Reported measurements

compound, source, static permittivity
"PbSc0.5Ta0.5O3 (film, sol-gel film, 298 K)", lab-measured, 4500
"Al2O3 (ceramic, 99.5% alumina, density 3.83 g/cm3, at 1 kHz, 296 K)", lab-measured, 9.55
"TiO2 (P42/mnm, rutile, static)", lab-measured, 100
"Sr(Bi0.7Nd0.3)8Ti7O27 (ceramic, microwave frequency)", lab-measured, 104
"C (Fd-3m, diamond)", lab-measured, 5.8
"PbZr0.55Ti0.45O3 (film, 1 kHz-1 MHz, low field)", lab-measured, 1300
"CdS (wurtzite, in the basal plane)", lab-measured, 8.4
"La2Ti2O7 (ceramic, at 5.5 GHz)", lab-measured, 43
"Bi12GeO20 (clamped (constant strain), 300 K)", lab-measured, 38.7
"Ca3ZrSi2O9 (ceramic, at microwave frequency)", lab-measured, 10.6
"SiO2 (amorphous, film, low frequency, typical passivation layer)", lab-measured, 3.5
"BaZrO3 (perovskite, 298 K)", lab-measured, 43